Laboratory data

| composition | refractive index, experimental |
|---|---|
| NaClO4 (Cmcm, at 589 nm, orthorhombic, middle principal value) | 1.5 |
| SrCO3 (at 535 nm, strontianite, least principal value) | 1.5 |
| Pb5(CrO4)2(PO4)2(H2O) (at 589 nm, embreyite) | 2.4 |
| CaAl2Si2O8 (at 589 nm, anorthite, natural crystal, 97.6 mol% anorthite, least principal value) | 1.6 |
| Ir (at 1240 nm) | 3.1 |
| ZnSe (at 1400 nm, 300 K) | 2.4 |
| CuPbAsO4OH (at 589 nm, middle principal value) | 2.1 |
| Cu3Ba(VO4)2(OH)2 (at 589 nm, vesignieite, least principal value) | 2 |